Values from experiment

According to lab measurements, PbTe (8e+18 carriers per cm³, p-type, 300 K) has an electronic permittivity of 34.3.
According to lab measurements, CdSe (P63mc, wurtzite, in the basal plane) has an electronic permittivity of 6.05.
According to lab measurements, Mg2Si has an electronic permittivity of 13.3.
In the laboratory, CsBr (square of refractive index, labelled sodium D line) shows an electronic permittivity of 2.78.